compound & method & optical gap [eV] \\
\hline
TiO2 (P42/mnm, powder, rutile, indirect Tauc plot, P25 calcined at 800 C, UV-Vis Tauc plot) & experiment & 3.0 \\
ZnO (P63mc, powder, wurtzite, initial powder before high-pressure torsion, diffuse reflectance) & experiment & 3.1 \\
Si0.95H0.05 (amorphous, film, a-Si:H, 5.0% H, LPCVD at 450 C, Tauc plot) & experiment & 1.5 \\
Ge2Sb2Te5 (fcc, indirect, r = 2, approximate, Tauc plot) & experiment & 0.5 \\
In2O3 (film, direct allowed, 74.3 nm thick, O2 pressure 7E-5 mbar, annealed at 400 C, Tauc plot) & experiment & 3.6 \\
RuSe2 (Pa-3, polycrystal, pyrite) & experiment & 1.0 \\
Zn0.96Cd0.04O (film, ZnO structure, direct-gap extrapolation, transmittance) & experiment & 3.4 \\
Ca0.4Bi0.4MoO4 (ceramic, indirect, diffuse reflectance Tauc plot) & experiment & 3.2 \\
C0.88H0.12 (amorphous, film, a-C:H, 80% sp3, Tauc extrapolation) & experiment & 1.4 \\
InSb (transmission absorption edge of substrate, optical transmission) & experiment & 0.2 \\
SiO2 (amorphous, optical measurements) & experiment & 9.0 \\
Tl3NbS4 (I-43m, optical transmittance edge) & experiment & 2.5 \\
B0.38C0.194H0.424 (amorphous, film, cathode-mounted plasma-deposited a-B:C:H, optical absorption) & experiment & 3.0 \\
BiOCl (powder, tetragonal, direct, hydrothermal square plates exposing (001), UV-vis diffuse reflectance) & experiment & 3.4 \\
C (amorphous, film, a-C, sputtered at 10 W, reflectance and transmittance) & experiment & 0.7 \\
YH3 & experiment & 2.8 \\